Measured properties

compound	bond length (experimental) [Å]
K2Pt(CN)4Br0.30(H2O)3 (P4mm, for Pt-Pt, 298 K)	2.89
CoSb3 (Im-3, skutterudite, longer side of pnicogen rectangle, for Sb-Sb)	2.982
In2Mo6Se6 (P63/m, Tl2Mo6Se6 type, within Mo3 triangle, for Mo-Mo)	2.661
SN (P21/c, polymeric (SN)x, longer of two intrachain bonds, for S-N)	1.628
Ca5Si2O7(CO3)2 (tilleyite, average over Ca coordination polyhedra, for Ca-O)	2.44
Co81P19 (amorphous, mean first-neighbour distance, for P-Co)	2.32
GaN (film, hexagonal, shorter of two split first-shell distances, other at 2.19 A; about 6 at.% O contamination, for Ga-N, 300 K)	1.96
Sn (shorter of two near-neighbour distances, 4+2 coordination, for Sn-Sn)	3.02
Pa (I4/mmm, body-centred tetragonal, for Pa-Pa, 291 K)	3.214
S (rhombic, for S-S)	2.1
VO (Fm-3m, NaCl type, nearest cation-cation distance; usually many vacancies on both sublattices, for V-V)	2.89
SnO2 (P42/mnm, rutile type, mean over the octahedron, for Sn-O)	2.054
Mg2SiO4 (Pnma, forsterite, Si-O(2) bond, for Si-O, 298 K)	1.654
Na6FeAl4Si8O26 (C2/m, naujakasite, mean over the all-Si tetrahedral site, for Si-O)	1.62
BaO (for Ba-O)	2.76
Cd(PO3)2 (P212121, β, mean over 6-coordinate Cd site, for Cd-O)	2.31
Li2Fe2(MoO4)3 (Pnma, shortest Mo-O, Mo(2)-O(3), for Mo-O)	1.72
CsCl (Pm-3m, CsCl type, derived from density, for Cs-Cl)	3.58
ZnF2(Pb5(CrO4)3SiO4)2 (P-1, hemihedrite, Cr(3)-O(11), for Cr-O)	1.7
MnO (standard MnO reference sample, for Mn-O)	2.19
Mg2P2O7 (β, average, bridging O, for P-O)	1.56
Ni2SiO4 (Pnma, olivine, mean Si-O distance, for Si-O, 297 K)	1.639
Na7F(AsO4)2(H2O)19 (Fd-3c, for Na-F)	2.42
Na2Cu(CN)3(H2O)3 (for Cu-C)	1.93